Laboratory data

Experiments find that MgCl2 (hexagonal) has a melting point of 712 °C.
Experiments find that Cd(NO3)2(H2O)4 has a melting point of 59 °C.
Experiments find that Sr2SnS4 (orthorhombic, incongruent) has a melting point of 990 °C.
Experiments find that ZrS2 has a melting point of 1549 °C.
Experiments find that KTiCl4 has a melting point of 654 °C.
Experiments find that CaTiF5 (monoclinic) has a melting point of 890 °C.
Experiment gives W2C (P63/mmc, Fe2N type) a melting point of 2730 °C.
Experiments find that Sr(OH)2 (orthorhombic) has a melting point of 535 °C.
Experiments find that N2O4 (solid) has a melting point of -13.2 °C.
Experiments find that P (violet, under pressure, sublimes at 1 atm) has a melting point of 590 °C.
Experiments find that H3PO2 has a melting point of 26.5 °C.
Experiments find that AgBr (face centered cubic) has a melting point of 432 °C.
Experiments find that La4Si3O12 has a melting point of 1975 °C.
Experiments find that CrS has a melting point of 1550 °C.
Experiments find that TiS (P63/mmc, NiAs type) has a melting point of 1927 °C.
Experiment gives V (bcc) a melting point of 1890 °C.
Experiment gives AuPb2 (incongruent (peritectic)) a melting point of 254 °C.
Experiments find that Mg2Ge (Fm-3m, CaF2 type, congruent) has a melting point of 1115 °C.
Experiment gives LaIn (congruent) a melting point of 1125 °C.
Experiments find that FeCl3 has a melting point of 303 °C.
Experiments find that GeO2 (approximate) has a melting point of 1100 °C.
Experiments find that Er2S3 (monoclinic) has a melting point of 1730 °C.
Experiments find that XeF2(VF5) (congruent) has a melting point of 38 °C.
Experiment gives PF3 a melting point of -151.3 °C.